EuF2 (Fm-3m, CaF2 structure, 298 K) | measured | linear thermal expansion coefficient 14.7 10⁻⁶/K
MoSi2 (1273 K) | measured | linear thermal expansion coefficient 8.5 10⁻⁶/K